Experimental results

Task: give the experimental result for S (orthorhombic, to bct S-II, 298 K).
Answer: transition pressure 37.5 GPa